## Fe (polycrystal, α, for K, 773 to 1073 K)
Experimental results
activation energy of diffusion: 42.3 kcal/mol

## Pu (polycrystal, ε, for Cu, 773 to 853 K)
Experimental results
activation energy of diffusion: 12.3 kcal/mol

## Cu0.696Zn0.304 (for Cu, 873 to 1173 K)
Experimental results
activation energy of diffusion: 41.9 kcal/mol

## Fe (Im-3m, polycrystal, α, for Ni, 873 to 953 K)
Experimental results
activation energy of diffusion: 58.7 kcal/mol

## Au0.9Ni0.1 (63Ni tracer, for Ni, 1153 to 1213 K)
Experimental results
activation energy of diffusion: 47.6 kcal/mol

## U0.27Zr0.73 (polycrystal, for U, 1173 to 1338 K)
Experimental results
activation energy of diffusion: 38.4 kcal/mol

## Al (for Al)
Experimental results
activation energy of diffusion: 34.9 kcal/mol

## Zr (polycrystal, β, for C, 1143 to 1523 K)
Experimental results
activation energy of diffusion: 31.8 kcal/mol